formula, source, quadrupole splitting [mm/s]
"K3Fe(CN)6 (for Fe, 298 K)", experimental, 0.26
"BaFeF5 (for Fe, 300 K)", experimental, 0.7
"GdCu6Al6 (I4/mmm, ThMn12 type, for Gd)", experimental, 0.21
"FeAl2O4 (hercynite, spinel, tetrahedral Fe2+ site, for Fe)", experimental, 1.6